Experiments find that Se (for Te, 490 K) has a diffusion prefactor D0 of 5.4e-06 cm²/s.
Experiment gives Ag (for Ag, 1023 to 1198 K) a diffusion prefactor D0 of 0.53 cm²/s.
Experiments find that Cr (Im-3m, bcc, for N) has a diffusion prefactor D0 of 0.0003 cm²/s.
Experiments find that Si (vacancy diffusion, for Sb) has a diffusion prefactor D0 of 5.6 cm²/s.